Laboratory data

## Fe2O3 (at 589 nm, maghemite)
Experimental results
refractive index: 2.6

## Al2O3 (ceramic, at 1.763e+06 nm, at 170 GHz, 99.7 HF grade)
Experimental results
refractive index: 3.1

## CaTiSiO5 (at 589 nm, titanite, least principal value)
Experimental results
refractive index: 1.9

## HCaAsO4(H2O) (at 589 nm, least principal value)
Experimental results
refractive index: 1.6

## LiNbO3 (at 1060 nm, in the basal plane)
Experimental results
refractive index: 2.2

## Ba2NaNb5O15 (at 633 nm, in the basal plane)
Experimental results
refractive index: 2.3

## GaAs (approximate, near laser emission at 850-900 nm)
Experimental results
refractive index: 3.6

## BaCO3 (powder, witherite, pigment, direction-averaged)
Experimental results
refractive index: 1.6

## Al2O3 (R-3c, at 694.3 nm, sapphire)
Experimental results
refractive index: 1.8

## MgF2 (at 4000 nm, Irtran-1 optical material, 298 K)
Experimental results
refractive index: 1.4

## SnO2 (at 589 nm, cassiterite, greatest principal value)
Experimental results
refractive index: 2.1

## Ca2B5SiO9(OH)5 (at 589 nm, howlite, least principal value)
Experimental results
refractive index: 1.6

## KFe(SO4)2 (at 589 nm, middle principal value)
Experimental results
refractive index: 1.7

## Y3Al5O12 (Nd-doped laser host, typical value)
Experimental results
refractive index: 1.8

## Fe2Mg5Si8O22(OH)2 (C2/m, at 589 nm, cummingtonite, middle principal value)
Experimental results
refractive index: 1.6

## Te (film)
Experimental results
refractive index: 5

## TiO1.91 (film, at 632.8 nm, ALD at 230 C, as deposited)
Experimental results
refractive index: 2.2

## SiO2 (at 589 nm, cristobalite, tetragonal (called β in source), along c)
Experimental results
refractive index: 1.5

## Y2O3 (film, at 611 nm, Eu-doped)
Experimental results
refractive index: 1.9

## CaSO4(H2O)2 (at 589 nm, gypsum, typical value, greatest principal value)
Experimental results
refractive index: 1.5

## KAlSi3O8 (at 589 nm, microcline)
Experimental results
refractive index: 1.5

## NiSO3(H2O)6 (R3, at 546 nm, hexagonal, green Hg light, in the basal plane)
Experimental results
refractive index: 1.6

## NH4ZnF3 (at 589 nm, in the basal plane)
Experimental results
refractive index: 1.5

## Ag (at 413 nm)
Experimental results
refractive index: 0.23